Experimental results

formula, source, elastic constant C33 [GPa]
"BaTiO3 (tetragonal, constant electric field)", measured, 148
"KAl3Si3O10(OH)2 (muscovite, treated as hexagonal)", measured, 55
"LiIO3 (α, constant electric field)", measured, 56
FeGe2 (293 K), measured, 249
"Te (trigonal, 298 K)", measured, 71
"SrSO4 (celestite, 298 K)", measured, 129
"PbMg0.2367Nb0.4733Ti0.29O3 (constant field, poled crystal)", measured, 108
"AlN (P63mc, film, wurtzite, epitaxial on sapphire)", measured, 395
"SiO2 (β-quartz, 850 K)", measured, 110